## Si (n-type, 300 K)
Lab-measured results
linear thermal expansion coefficient: 2.6 10⁻⁶/K

## LiAlSi2O6 (ceramic, beta-spodumene, synthetic, Li2O:Al2O3:SiO2 1:1:4)
Lab-measured results
linear thermal expansion coefficient: 0.9 10⁻⁶/K

## In2O3 (Ia-3, bixbyite)
Lab-measured results
linear thermal expansion coefficient: 6.7 10⁻⁶/K

## Mg (cast, 313 K)
Lab-measured results
linear thermal expansion coefficient: 27 10⁻⁶/K

## Ni2SiO4 (Fd-3m, spinel, along a, 293 to 973 K)
Lab-measured results
linear thermal expansion coefficient: 8.4 10⁻⁶/K

## Al (99.5% purity (1350 aluminum), 293 to 373 K)
Lab-measured results
linear thermal expansion coefficient: 24 10⁻⁶/K

## Ca2SiO4 (β, mean over a temperature range)
Lab-measured results
linear thermal expansion coefficient: 14 10⁻⁶/K

## Cs (298 K)
Lab-measured results
linear thermal expansion coefficient: 97 10⁻⁶/K

## Cu (polycrystal, copper wire)
Lab-measured results
linear thermal expansion coefficient: 17 10⁻⁶/K

## YBa2Cu3O7 (nominal oxygen content, along b, 298 to 1200 K)
Lab-measured results
linear thermal expansion coefficient: 7 10⁻⁶/K

## SiO2 (β1 tridymite, mean from 25 C, includes α-β1 transition, 298 to 436 K)
Lab-measured results
linear thermal expansion coefficient: 28 10⁻⁶/K

## Pt (4 K)
Lab-measured results
linear thermal expansion coefficient: 0.013 10⁻⁶/K

## Sn (along c, 293 K)
Lab-measured results
linear thermal expansion coefficient: 30 10⁻⁶/K

## LiCl (cubic)
Lab-measured results
linear thermal expansion coefficient: 45 10⁻⁶/K

## Bi (in the basal plane, 273 to 373 K)
Lab-measured results
linear thermal expansion coefficient: 11 10⁻⁶/K

## Ga0.8N0.8Mn3.2 (polycrystal, antiperovskite, negative expansion at magnetic transition, 294 to 339 K)
Lab-measured results
linear thermal expansion coefficient: -51 10⁻⁶/K

## SiC (293 to 1273 K)
Lab-measured results
linear thermal expansion coefficient: 5.5 10⁻⁶/K

## Ce0.90Ho0.10O1.95 (Fm-3m, powder, fluorite)
Lab-measured results
linear thermal expansion coefficient: 13 10⁻⁶/K

## CaCO3 (calcite, in the basal plane, 300 K)
Lab-measured results
linear thermal expansion coefficient: -3.2 10⁻⁶/K

## BN (ceramic, parallel to pressing direction, 2.08 g/cm3, contains 6% B2O3, 348 to 1773 K)
Lab-measured results
linear thermal expansion coefficient: 6.7 10⁻⁶/K

## Sm (polycrystal, α, 298 K)
Lab-measured results
linear thermal expansion coefficient: 13 10⁻⁶/K

## Ir0.748Os0.252 (polycrystal, 1482 K)
Lab-measured results
linear thermal expansion coefficient: 7.4 10⁻⁶/K

## Si (1687 K)
Lab-measured results
linear thermal expansion coefficient: 4.6 10⁻⁶/K

## YBa2Cu3O7 (ceramic, sintered, oxygen content 7-δ, 323 to 723 K)
Lab-measured results
linear thermal expansion coefficient: 12 10⁻⁶/K

## Zn2GeO4 (average below room temperature)
Lab-measured results
linear thermal expansion coefficient: -3.4 10⁻⁶/K

## SiC (polycrystal, β, CVD, predominantly β, 0.1% porosity, 298 to 1523 K)
Lab-measured results
linear thermal expansion coefficient: 4.8 10⁻⁶/K

## Pd (300 K)
Lab-measured results
linear thermal expansion coefficient: 12 10⁻⁶/K

## B (β, 273 to 373 K)
Lab-measured results
linear thermal expansion coefficient: 5 10⁻⁶/K

## RuO2 (along c, 300 K)
Lab-measured results
linear thermal expansion coefficient: -1.4 10⁻⁶/K

## Cu (4 K)
Lab-measured results
linear thermal expansion coefficient: 0.0025 10⁻⁶/K

## Mg (100 K)
Lab-measured results
linear thermal expansion coefficient: 14 10⁻⁶/K

## LiAlSi5O12 (polycrystal, 293 to 673 K)
Lab-measured results
linear thermal expansion coefficient: 0.75 10⁻⁶/K